[lab-measured] PbTe (Fm-3m, NaCl structure, 298 K): elastic constant C12 = 7.7 GPa
[lab-measured] NaF (Fm-3m, villiaumite, 298 K): elastic constant C12 = 24.3 GPa
[lab-measured] GaS: elastic constant C12 = 35.7 GPa
[lab-measured] AgBr (bromyrite, 573 K): elastic constant C12 = 24.5 GPa
[lab-measured] PbTe (cubic): elastic constant C12 = 8 GPa
[lab-measured] InAs (300 K): elastic constant C12 = 48.57 GPa
[lab-measured] NH4Br (cubic, 300 K): elastic constant C12 = 7.82 GPa
[lab-measured] Ta (773 K): elastic constant C12 = 151.62 GPa
[lab-measured] KBr (373 K): elastic constant C12 = 5.43 GPa
[lab-measured] KBr (Fm-3m, NaCl structure, adiabatic, 77 K): elastic constant C12 = 5.6 GPa
[lab-measured] Pb (extrapolated to 0 K, 0 K): elastic constant C12 = 45.42 GPa
[lab-measured] InAs (2 K): elastic constant C12 = 46.6 GPa
[lab-measured] AgCl (293 K): elastic constant C12 = 36.2 GPa
[lab-measured] CaSO4 (orthorhombic, 298 K): elastic constant C12 = 16.5 GPa
[lab-measured] GaAs: elastic constant C12 = 52.6 GPa
[lab-measured] Mg1.8Fe0.2SiO4 (Fd-3m, ringwoodite, hydrous, about 1 wt% H2O, 298 K): elastic constant C12 = 115 GPa
[lab-measured] Cu (0 K): elastic constant C12 = 125 GPa
[lab-measured] V (adiabatic, 298 K): elastic constant C12 = 119 GPa
[lab-measured] Al (cubic): elastic constant C12 = 62.2 GPa
[lab-measured] Mg0.84Fe0.16SiO3 (orthorhombic): elastic constant C12 = 70 GPa
[lab-measured] Co (P63/mmc, ε, hcp): elastic constant C12 = 159 GPa
[lab-measured] Cd (hexagonal, 298 K): elastic constant C12 = 42 GPa
[lab-measured] Si (Fd-3m, cubic diamond, 298 K): elastic constant C12 = 64 GPa
[lab-measured] K0.8Na0.2NbO3 (orthorhombic, [001]c-poled multidomain, constant field): elastic constant C12 = 150 GPa